Measured properties

Q: What second-harmonic coefficient has been measured for Gd2(MoO4)3 (at 1064.2 nm, d24)?
A: 2.6 pm/V.

Q: What second-harmonic coefficient has been measured for GaAs (at 10600 nm, d36, absolute value)?
A: 83 pm/V.

Task: give the experimental result for CsTiOAsO4 (at 1320 nm, d32, absolute value).
Answer: second-harmonic coefficient 1.7 pm/V

Q: What second-harmonic coefficient has been measured for LiNbO3 (d31, 5% MgO-doped)?
A: -4.7 pm/V.

Task: give the experimental result for LiInS2 (at 10600 nm, d33).
Answer: second-harmonic coefficient 16 pm/V

Q: What second-harmonic coefficient has been measured for BiB3O6 (d13)?
A: -1.3 pm/V.

Q: What second-harmonic coefficient has been measured for Gd2(MoO4)3 (at 1064 nm, d32)?
A: 2.4 pm/V.

Q: What second-harmonic coefficient has been measured for (NH4)2SO4 (d32, point group mm2 phase)?
A: 0.29 pm/V.

Task: give the experimental result for AgGaS2 (I-42d, chalcopyrite, d36).
Answer: second-harmonic coefficient 14 pm/V

Q: What second-harmonic coefficient has been measured for BaMgF4 (at 1064 nm, d32)?
A: 0.035 pm/V.

Q: What second-harmonic coefficient has been measured for NH4H2PO4 (at 694.3 nm, d36)?
A: 0.42 pm/V.

Task: give the experimental result for KNbO3 (at 1060 nm, orthorhombic, d32, 298 K).
Answer: second-harmonic coefficient -13 pm/V